Table 4. Band gap of some solids
Material	$E_g$ (eV)
LuRuB2	0
NaInSnS4	2.4